In the laboratory, MnV2O4 (Fd-3m, cubic spinel, 298 K) shows a unit cell of a = 8.518 Å.
According to lab measurements, Mg3(PO4)2 (farringtonite) has a unit cell of a = 7.6 Å, b = 8.23 Å, c = 5.08 Å.